compound, source, transverse speed of sound [km/s]
"Pb (polarised along [1-10], along [110], 293 K)", experimental, 0.57
"SiO2 (amorphous, approximate)", experimental, 3.75
"Na0.76Ca0.24Al1.24Si2.76O8 (plagioclase, displacement along [100], along [010])", experimental, 3.58
"CaSnO3 (polycrystal, perovskite structure)", experimental, 3.87
"Na0.84Ca0.16Al1.16Si2.84O8 (plagioclase, displacement along [010], along [100])", experimental, 3.7
"GaAs (piezoelectrically active shear mode, 300 K)", experimental, 3.35
"Ba8Al15Si31 (clathrate, sample B, 298 K)", experimental, 3.58
"SiO2 (quartz, natural twinned crystal with gas-fluid inclusions, atmospheric pressure, along c)", experimental, 4.35
"ZrSiO4 (zircon (metamict), metamict, radiation-damaged; Hill average, 298 K)", experimental, 4.086
LiF (298 K), experimental, 4.29
"(Fe0.63Mg0.29Ca0.08)3Al2Si3O12 (Ia-3d, garnet, displacement along [1-10], along [110])", experimental, 4.82
Ta, experimental, 2.03